Values from experiment

compound	refractive index (measured)
BaSO4 (at 589 nm, barite, greatest principal value)	1.6
Rb4Th(NCS)8(H2O)2 (at 589 nm, middle principal value)	1.7
LiNbO3 (at 633 nm, in the basal plane)	2.3
(CaO)3(Al2O3)(CaSO4)3(H2O)31 (at 589 nm, in the basal plane)	1.5
NaI (n_infinity, electronic long-wavelength limit)	1.7
Ca2Al2SiO7 (at 589 nm, gehlenite, along c)	1.7
KNbO3 (Amm2, at 532 nm, orthorhombic, middle principal value, 298 K)	2.3
CaCO3 (Pnma, at 589 nm, aragonite, natural, analysed, nearly pure, greatest principal value)	1.7
Pb(NbO3)2 (at 671 nm, least principal value)	2.4
CuBr (at 535 nm, cubic -43m)	2.2
AgAsS2 (at 589 nm, smithite, uncertainty 0.09, strongly birefringent)	3.3
Rb2Fe(SO4)2(H2O)6 (at 434 nm, greatest principal value)	1.5